Laboratory data

- TiNi: melting point (experimental) 1550 K
- Zn (freezing point, IPTS-68 scale): melting point (experimental) 693 K
- Ne (solid, at 1 atm): melting point (experimental) 24 K
- TiN (Fm-3m, NaCl type, congruent): melting point (experimental) 3220 K